Laboratory data

formula, source, isomer shift [mm/s]
"EuS (151Eu, Eu2+, against Eu2O3, for Eu, 80 K)", experimental, -12.51
"Fe5C2 (χ (Hägg carbide), relative to Fe; site with 184 kOe field, for Fe)", experimental, 0.3
"CaSnO3 (119Sn, against BaSnO3 at 77 K, for Sn)", experimental, 0
"CaLaBaCu2.97Fe0.03O7 (P4/mmm, relative to metallic Fe at RT; doublet B, Fe at Cu(1) site, fivefold pyramidal oxygen coordination, for Fe, 298 K)", experimental, 0.021
"K2RuCl6 (relative to Ru metal, for Ru, 4.2 K)", experimental, -0.26
"Fe0.5TiS2 (against Fe metal, for Fe, 78 K)", experimental, 0.91
"KMg2.6Fe0.6Al0.8Si3O10(OH)2 (mica, against Fe metal; tetrahedral Fe3+, 62% of area, for Fe, 298 K)", experimental, 0.19
"NpO2 (relative to NpAl2, for Np)", experimental, -6.1
"Fe4(Fe(CN)6)3 (insoluble Prussian blue, low-spin Fe(II) site, relative to sodium nitroprusside, for Fe, 1.6 K)", experimental, 0.31
"Zn0.95Fe0.05S (P63mc, wurtzite, against metallic Fe; tetrahedral Fe2+, both components, for Fe, 298 K)", experimental, 0.69
"Fe3O4 (magnetite, tetrahedral A-site Fe3+, vs alpha-Fe, approximate, for Fe, 298 K)", experimental, 0.26
"K3Fe(CN)5CO (relative to metallic Fe, for Fe, 298 K)", experimental, -0.1